formula & method & zone-centre LO phonon [THz] \\
\hline
Sn (α (diamond type)) & experiment & 6 \\
GaAs (intrinsic, 298 K) & experiment & 8.8 \\
AgF (Fm-3m, NaCl structure) & experiment & 9.6 \\
InP & experiment & 10.35 \\
Si (degenerate LO and TO at zone centre) & experiment & 15.5 \\
InAs (cubic) & experiment & 7.28 \\
Si (degenerate LO and TO at zone centre) & experiment & 15.53 \\
ZnSe & experiment & 7.53 \\